Experimental results

composition	Young's modulus (experimental) [GPa]
Al2O3 (ceramic, high purity)	380
Si3N4 (ceramic, hot-pressed)	284.4
Au (Fm-3m, fcc, 293 K)	80.36
Ti0.596Nb0.404 (polycrystal, VRH average of measured single-crystal constants)	87.4
Si3N4 (β (hexagonal))	290
ThO2 (ceramic, hot-pressed, density 9570 kg/m3, 293 K)	223.6
ZnS (FLIR grade)	74.5
NbC	452
SiO2 (quartz, constant electric field, along Y)	80
Si3N4 (amorphous, film, sputter deposited)	130
Pb (Fm-3m, polycrystal, fcc)	24.23
C (graphene, three-layer graphene, in the basal plane)	980
Ag	83
ThO2 (ceramic, hot-pressed, 298 K)	254
Pd77.5Cu6Si16.5 (amorphous)	82.4
Al (polycrystal, fcc, drawn fibre, 10 um diameter, tensile)	63